Laboratory data

Q: What optical gap has been measured for BiTeI (light polarised E parallel to c, possibly direct transition)?
A: 0.46 eV.

Task: give the experimental result for GaSb (300 K).
Answer: optical gap 0.7 eV

Q: What optical gap has been measured for CdS (film, cubic (zincblende), chemical bath deposited on ITO, as deposited, optical transmission and reflection, 298 K)?
A: 2.46 eV.

Q: What optical gap has been measured for ZnO (film, direct, porous spray-pyrolysed film from zinc nitrate, Tauc plot)?
A: 3.12 eV.

Task: give the experimental result for C60 (photoacoustic spectroscopy).
Answer: optical gap 1.8 eV

Q: What optical gap has been measured for EuO (optical absorption, 298 K)?
A: 1.11 eV.

Q: What optical gap has been measured for ZnO (film, direct, sputtered at room temperature on glass, transmittance)?
A: 3.32 eV.

Q: What optical gap has been measured for In2S3 (β, direct, 300 K)?
A: 2.03 eV.

Q: What optical gap has been measured for CdS (film, direct-gap Tauc plot, mixed cubic and hexagonal, in HgSe/CdS bilayer, optical absorption Tauc plot)?
A: 2.42 eV.

Task: give the experimental result for Ag2Cu2O3 (film, nanocrystalline single-phase film sputtered at -60 V substrate bias).
Answer: optical gap 1.92 eV

Q: What optical gap has been measured for ZnS (direct)?
A: 3.52 eV.

Task: give the experimental result for GaP (photon energy where absorption coefficient is 100 cm-1, 298 K).
Answer: optical gap 2.19 eV

Q: What optical gap has been measured for CuSeO3 (film, solution-processed film on soda-lime glass, UV-Vis Tauc plot)?
A: 3.75 eV.

Q: What optical gap has been measured for Al2S3 (300 K)?
A: 4.1 eV.

Task: give the experimental result for BiOI (powder, powder with mainly (001) facets exposed, UV-vis diffuse reflectance).
Answer: optical gap 1.94 eV

Task: give the experimental result for B0.16C0.23H0.61 (amorphous, film, plasma-deposited a-B:C:H, Tauc fit of absorption).
Answer: optical gap 3.6 eV